When Cs is measured, the melting point is 299 K.
When BaFCl (P4/nmm, PbFCl type) is measured, the melting point is 1281 K.
Researchers measured Na3Sb (P63/mmc, α) and found that its melting point is 1130 K.
When Al2O3 (99.2% pure, 0.6% SiO2) is measured, the melting point is 2322 K.
Researchers measured TiN (Fm-3m, NaCl type, congruent) and found that its melting point is 3223 K.
When Cr (Im-3m, bcc) is measured, the melting point is 2176 K.
Researchers measured Sb2Te3 (rhombohedral) and found that its melting point is 895 K.
Researchers measured W and found that its melting point is 3640 K.
Researchers measured HfSiO4 (incongruent, peritectic to HfO2 + liquid) and found that its melting point is 2023 K.
When VN is measured, the melting point is 2619 K.
When Ba2TiO4 is measured, the melting point is 2135 K.
When V2O5 is measured, the melting point is 947 K.
Researchers measured K2WO4 (hexagonal) and found that its melting point is 1196 K.
Researchers measured BeF2 (B) and found that its melting point is 825 K.
Researchers measured Ni2Al3 (incongruent (peritectic)) and found that its melting point is 1406 K.
Researchers measured NH3 (solid, at 1 atm) and found that its melting point is 195.39 K.